Cu2Sb | experimental | density 8.3 g/cm³
WO3 (298 K) | experimental | density 7.3 g/cm³
H2O (ice, pure, air-free ice, 273 K) | experimental | density 0.92 g/cm³
Co(NH3)6(NO3)3 | experimental | density 1.8 g/cm³
NaBePO4 (beryllonite, pure material) | experimental | density 2.8 g/cm³
ReSi (P213, cubic) | experimental | density 13 g/cm³
CaMoO4 (I41/a, scheelite) | experimental | density 4.3 g/cm³
CaMoO4 (powellite) | experimental | density 4.3 g/cm³